| compound | Curie temperature [K], experimental |
|---|---|
| YCo5 (P6/mmm, CaCu5 type) | 995 |
| Dy0.2Ho0.8Al2 (in a field of 19 kOe) | 47 |
| Nd3Co11Ni2B2 | 600 |
| BiMnO3 (C2/c, monoclinic C2/c) | 106 |
| Rh2MnGe (Fm-3m, L2_1) | 450 |
| HoAu2Si2 | 14.8 |
| Y2Co14B | 1010 |
| UCu2Ge2 (I4/mmm, ThCr2Si2 type, becomes antiferromagnetic at 43 K) | 100 |
| Cu0.5Fe0.5Cr2S2.5Se1.5 (Fd-3m, polycrystal, spinel, approximate, in 5 kOe field) | 300 |
| LaFe10.96Co0.97Si1.07 | 289 |
| Fe3O4 (magnetite) | 855 |
| Ni2MnSb (Fm-3m, L2_1) | 365 |